In the laboratory, PrNiIn (P-62m, Fe2P type) shows a unit cell of a = 7.541 Å, c = 3.95 Å.

According to lab measurements, RbHSeO4 (III, 358.48 K) has a unit cell of a = 19.423 Å, b = 4.626 Å, c = 7.595 Å.